CoFe2O4 (Fd-3m, spinel, after magnetic field annealing along <100>, along [100]) was studied experimentally, and its saturation magnetostriction equals -800 10⁻⁶. As measured, Ni0.8167Fe0.1387V0.0446 (along [100]) is found to have a saturation magnetostriction of 0.77 10⁻⁶. As measured, Y1.0Lu0.7Sm0.5Ca0.8Ge0.8Fe4.2O12 (Ia-3d, film, garnet, along [111]) is found to have a saturation magnetostriction of -2.2 10⁻⁶. As measured, Fe0.909Al0.091 (along [111], 293 K) is found to have a saturation magnetostriction of -14 10⁻⁶. Ni89.5Co1.0Si9.2 (polycrystal, 290 K) was studied experimentally, and its saturation magnetostriction equals -1.2 10⁻⁶. As measured, Ni (polycrystal, 298 K) is found to have a saturation magnetostriction of -34 10⁻⁶. As measured, Mn0.6Zn0.1Fe2.1O4 (along [111], 300 K) is found to have a saturation magnetostriction of 14 10⁻⁶. Fe0.8Si0.2 (α (bcc)) was studied experimentally, and its saturation magnetostriction equals -6 10⁻⁶. Y3Fe3.66Ga1.34O12 (garnet, along [111], 300 K) was studied experimentally, and its saturation magnetostriction equals -0.2 10⁻⁶. As measured, Eu3Fe5O12 (Ia-3d, garnet, along [111], 298 K) is found to have a saturation magnetostriction of 1.8 10⁻⁶. Fe0.808Co0.192 (polycrystal, at 900 Oe) was studied experimentally, and its saturation magnetostriction equals 32 10⁻⁶. As measured, Fe0.311Co0.689 (polycrystal, 70 wt% Co) is found to have a saturation magnetostriction of 130 10⁻⁶. As measured, Y3Fe5O12 (along [100]) is found to have a saturation magnetostriction of -1.25 10⁻⁶. Fe94.2Ga5.8 (value is (3/2) lambda100, not lambda100, along [100], 298 K) was studied experimentally, and its saturation magnetostriction equals 79 10⁻⁶. As measured, Fe60Co8Zr10Mo5W2B15 (amorphous, bulk metallic glass, annealed 300 s at 800 K) is found to have a saturation magnetostriction of 14 10⁻⁶. Fe2.9Ti0.1O4 (titanomagnetite, along [100], 290 K) was studied experimentally, and its saturation magnetostriction equals 4 10⁻⁶. Fe80B20 (amorphous, 298 K) was studied experimentally, and its saturation magnetostriction equals 32 10⁻⁶. As measured, Ti0.10Fe2.90O4 (along [111], 293 K) is found to have a saturation magnetostriction of 96 10⁻⁶. NiFe2O4 (spinel, 298 K) was studied experimentally, and its saturation magnetostriction equals -26 10⁻⁶. Ti0.18Fe2.82O4 (along [111], 173 K) was studied experimentally, and its saturation magnetostriction equals 112 10⁻⁶. As measured, Fe61Co7Ni7Zr8Nb2B15 (amorphous, bulk metallic glass, annealed 300 s at 800 K) is found to have a saturation magnetostriction of 14 10⁻⁶. As measured, Fe7S8 (pyrrhotite) is found to have a saturation magnetostriction of 7 10⁻⁶. As measured, Fe68Cr10Si6B16 (amorphous, melt-quenched ribbon, 298 K) is found to have a saturation magnetostriction of 6.6 10⁻⁶. Co0.35Fe0.65 (approximate composition, typical value, along [100]) was studied experimentally, and its saturation magnetostriction equals 134 10⁻⁶. Mn1.05Fe1.95O4 (saturation, along [111], 293 K) was studied experimentally, and its saturation magnetostriction equals 4 10⁻⁶. As measured, CrO2 (298 K) is found to have a saturation magnetostriction of 3 10⁻⁶. Fe67Co18B15 (amorphous, approximate, metallic glass) was studied experimentally, and its saturation magnetostriction equals 35 10⁻⁶. Tb (hcp, approximate, field along b above 6 kOe, along b, 78.7 K) was studied experimentally, and its saturation magnetostriction equals 3400 10⁻⁶. As measured, Fe0.938Si0.062 is found to have a saturation magnetostriction of 9 10⁻⁶. NiFe2O4 (polycrystal, cubic) was studied experimentally, and its saturation magnetostriction equals -26 10⁻⁶. Fe0.81Ga0.19 (polycrystal, A2, directionally grown rod, 120 mm/h, along rod axis, medium <001> texture, no prestress) was studied experimentally, and its saturation magnetostriction equals 116 10⁻⁶. Y3Fe4.25Al0.75O12 (along [100], 300 K) was studied experimentally, and its saturation magnetostriction equals -1.2 10⁻⁶.